Values from experiment

Researchers measured Gd (solid at melting point, 1585 K) and found that its thermal conductivity is 19 W/(m K). When Be (polycrystal, commercial purity, 98-99% Be, consolidated powder, 298 K) is measured, the thermal conductivity is 216 W/(m K). When ZrNiSn0.95Sb0.05 (half-Heusler, approximate value; unclear whether total or lattice part, 298 K) is measured, the thermal conductivity is 16 W/(m K). Researchers measured SiC (ceramic) and found that its thermal conductivity is 93 W/(m K). When Al2O3 (ceramic) is measured, the thermal conductivity is 20 W/(m K). When NbB2 (ceramic, pressed and sintered, density 6.0 g/cm3, 298 K) is measured, the thermal conductivity is 17 W/(m K). When SiO2 (α-quartz, along c, 298 K) is measured, the thermal conductivity is 11.3 W/(m K). Researchers measured CaCO3 (R-3c, calcite, in the basal plane, 194 K) and found that its thermal conductivity is 6.5 W/(m K). Researchers measured Al (commercial purity, 293 K) and found that its thermal conductivity is 220 W/(m K). Researchers measured KCl (273 K) and found that its thermal conductivity is 7.53 W/(m K). Researchers measured Al2O3 (ceramic, 99.5% alumina) and found that its thermal conductivity is 25.5 W/(m K). When C (pyrolytic graphite, in the basal plane, 273 K) is measured, the thermal conductivity is 2130 W/(m K). Researchers measured C (graphite, approximate maximum, in the basal plane, 100 K) and found that its thermal conductivity is 3000 W/(m K). When ZrO2 (ceramic, commercial gauge block ceramic) is measured, the thermal conductivity is 2.9 W/(m K). When BeO (hexagonal, 250 K) is measured, the thermal conductivity is 420 W/(m K). When Si3N4 (ceramic, β, hot-pressed without additives, over 98% dense, 300 K) is measured, the thermal conductivity is 31 W/(m K).